Laboratory data

formula & method & linear thermal expansion coefficient [10⁻⁶/K] \\
\hline
Al (200 to 294 K) & experiment & 21.8 \\
BaNdCo2O6 (double perovskite, oxygen-deficient (O6-delta), low-temperature range, 298 to 523 K) & experiment & 18.3 \\
Si3N4 (ceramic, mixture of α and β phases, 293 to 1293 K) & experiment & 2.75 \\
Fe0.7325Al0.2675 (15 wt% Al, well-annealed, provisional value, 600 K) & experiment & 15.8 \\